{"formula": "CuBr (298 K)", "source": "experimental", "cohesive energy [kcal/mol]": 135}
{"formula": "CaO (atomization energy per formula unit)", "source": "experimental", "cohesive energy [kcal/mol]": 254}
{"formula": "Dy (enthalpy of atomization at 300 K, 300 K)", "source": "experimental", "cohesive energy [kcal/mol]": 67}
{"formula": "Ar (Fm-3m, fcc, heat of sublimation)", "source": "experimental", "cohesive energy [kcal/mol]": 1.8}
{"formula": "SrBr2", "source": "experimental", "cohesive energy [kcal/mol]": 264}
{"formula": "Nd (heat of sublimation at 298 K, 298 K)", "source": "experimental", "cohesive energy [kcal/mol]": 77}
{"formula": "MgF2", "source": "experimental", "cohesive energy [kcal/mol]": 352}
{"formula": "Rb (sublimation energy, 0 K)", "source": "experimental", "cohesive energy [kcal/mol]": 20}
{"formula": "Tl (hcp, enthalpy of atomization)", "source": "experimental", "cohesive energy [kcal/mol]": 43}
{"formula": "Lu (P63/mmc, hcp, heat of sublimation)", "source": "experimental", "cohesive energy [kcal/mol]": 102}
{"formula": "Si (enthalpy of atomization at 300 K, 300 K)", "source": "experimental", "cohesive energy [kcal/mol]": 105}
{"formula": "CaO", "source": "experimental", "cohesive energy [kcal/mol]": 254}
{"formula": "ZnF2 (experimental atomization energy per formula unit)", "source": "experimental", "cohesive energy [kcal/mol]": 245}
{"formula": "Ta (enthalpy of atomization at 298.15 K, 298 K)", "source": "experimental", "cohesive energy [kcal/mol]": 187}
{"formula": "Th", "source": "experimental", "cohesive energy [kcal/mol]": 137}
{"formula": "Be (heat of sublimation to atoms at 25 C, 298 K)", "source": "experimental", "cohesive energy [kcal/mol]": 78}
{"formula": "Sm (enthalpy of atomisation at 298 K, 298 K)", "source": "experimental", "cohesive energy [kcal/mol]": 49}
{"formula": "Si (heat of sublimation to monatomic gas at 298 K, 298 K)", "source": "experimental", "cohesive energy [kcal/mol]": 107}
{"formula": "La (dhcp, heat of sublimation at 25 C, 298 K)", "source": "experimental", "cohesive energy [kcal/mol]": 103}
{"formula": "Xe (solid, to monatomic vapour at the melting point)", "source": "experimental", "cohesive energy [kcal/mol]": 3.8}
{"formula": "Cr (Im-3m, bcc, latent heat of sublimation)", "source": "experimental", "cohesive energy [kcal/mol]": 94}
{"formula": "Li (bcc, sublimation heat at 0 K, 0 K)", "source": "experimental", "cohesive energy [kcal/mol]": 37}
{"formula": "MnS (Fm-3m, NaCl type)", "source": "experimental", "cohesive energy [kcal/mol]": 183}
{"formula": "Sn (enthalpy of formation of gaseous atoms, 298 K)", "source": "experimental", "cohesive energy [kcal/mol]": 72}